Experimental results

Measurements on ZrO2 (film, at 633 nm) yield a refractive index of 1.9.
By experiment, one obtains for ZnSe (film, at 6000 nm) a refractive index of 2.42.
Measurements on Na4ZrSi6O16(H2O)2 (at 589 nm, terskite) yield a refractive index of 1.582.
Measurements on Fe3(AsO4)2(OH)3(H2O)5 (P-43m, at 589 nm, pharmacosiderite, n or nY, natural crystal) yield a refractive index of 1.693.